Experiments find that Si3N4 (ceramic, hot pressed, commercial) has a Vickers hardness of 1800 kgf/mm². Experiment gives Mg24Y5 (second-phase crystals in Mg alloy, 293 K) a Vickers hardness of 218 kgf/mm². Experiment gives Mo0.185Ta0.815 (186 K) a Vickers hardness of 359 kgf/mm². Experiments find that Rh (fcc, 298 K) has a Vickers hardness of 95 kgf/mm². Experiments find that Mg2Ca (second-phase crystals in Mg alloy, 423 K) has a Vickers hardness of 139 kgf/mm². Experiments find that CaCO3 (R-3c, (10-11) face, calcite, cleavage face, toward the polar corner, 10 um indent diagonal, Meyer exponent 1.86) has a Vickers hardness of 193 kgf/mm². Experiment gives TiN a Vickers hardness of 1990 kgf/mm². Experiment gives Pd77.5Cu6Si17 (amorphous) a Vickers hardness of 473 kgf/mm². Experiment gives Ca a Vickers hardness of 13 kgf/mm². Experiment gives Pd0.90Pt0.10 (before hydrogen cycling) a Vickers hardness of 52 kgf/mm². Experiments find that WC (ceramic, microhardness, sintered) has a Vickers hardness of 2200 kgf/mm². Experiments find that Ag (high purity, annealed) has a Vickers hardness of 35 kgf/mm². Experiment gives W2C (hcp metal sublattice) a Vickers hardness of 3000 kgf/mm². Experiments find that Co (polycrystal, annealed, 99.9% pure) has a Vickers hardness of 170 kgf/mm². Experiments find that Mo0.618Ta0.382 (186 K) has a Vickers hardness of 485 kgf/mm². Experiment gives ZrO2 a Vickers hardness of 1176 kgf/mm².